Laboratory data

According to lab measurements, Ru (enthalpy of atomization from standard state, 298 K) has a cohesive energy of 652 kJ/mol.

In the laboratory, Sr (atomization enthalpy at 0 K, 0 K) shows a cohesive energy of 164 kJ/mol.